Measured properties

GaAs (film, 1e+13 carriers per cm³, undoped n-type epitaxial layer, 5 kG, Hall, 77 K) | measured | electron mobility 210000 cm²/(V s)
Na0.48WO3 | measured | electron mobility 11 cm²/(V s)
Al0.087Ga0.913As (film, 2.2e+15 carriers per cm³, n-type, OMVPE epitaxial layer, Hall, 300 K) | measured | electron mobility 4700 cm²/(V s)
ZnSe (F-43m, film, 6e+14 carriers per cm³, zincblende, n-type, MOVPE-grown at 325 °C, 77 K) | measured | electron mobility 9250 cm²/(V s)
SiC (F-43m, film, 1.8e+16 carriers per cm³, 3C, undoped n-type CVD epilayer on Si(100), Hall, 298 K) | measured | electron mobility 744 cm²/(V s)
SnS2 (film, hexagonal, n-type, polycrystalline film, Hall) | measured | electron mobility 32.4 cm²/(V s)
GaAs (undoped semi-insulating, tail end of crystal, Hall, 298 K) | measured | electron mobility 6700 cm²/(V s)
PbTe (Fm-3m, NaCl type) | measured | electron mobility 2000 cm²/(V s)